Measured properties

TaC0.40 (β (hexagonal Ta2C)) | measured | microindentation hardness 810 kgf/mm²
NbC0.50 (hexagonal, load 50 g) | measured | microindentation hardness 2080 kgf/mm²
ZrN (cubic) | measured | microindentation hardness 1510 kgf/mm²
Cr2B (load 50 g) | measured | microindentation hardness 1350 kgf/mm²
ZnSe (F-43m, sphalerite, 50 g load) | measured | microindentation hardness 135 kgf/mm²
Bi2Te3 | measured | microindentation hardness 64 kgf/mm²
In4SbTe3 (Fm-3m, rock-salt) | measured | microindentation hardness 120 kgf/mm²
WC (hexagonal, 50 g load) | measured | microindentation hardness 2400 kgf/mm²
Ta2C (α, 50-100 g load) | measured | microindentation hardness 950 kgf/mm²
Al2O3 (298 K) | measured | microindentation hardness 2600 kgf/mm²
CuTlTe2 | measured | microindentation hardness 100 kgf/mm²
ThC2 (50-100 g load) | measured | microindentation hardness 600 kgf/mm²